composition, source, Néel temperature [K]
"FeF3 (R-3c, VF3 type, canted antiferromagnet)", measured, 362
CsMn0.966Cu0.034Cl3(H2O)2, measured, 4.3